composition, source, refractive index
"NaAl3(PO4)2(OH)4 (at 589 nm, brazilianite, greatest principal value)", experimental, 1.617
"Al2O3 (at 2200 nm, sapphire)", experimental, 1.73